Measured properties

## Au (fcc, divacancy term of two-exponential fit, for Au)
Lab-measured results
diffusion prefactor D0: 0.56 cm²/s

## CdS (high Cd pressure, via Cd interstitials, for Cd)
Lab-measured results
diffusion prefactor D0: 7e-05 cm²/s